Values from experiment

Researchers measured Pb4As2S6ICl (mutnovskite, orthorhombic) and found that its unit cell is b = 6.68 Å. Researchers measured (NH4)2MoS4 (orthorhombic) and found that its unit cell is a = 9.58 Å, b = 6.99 Å, c = 12.21 Å.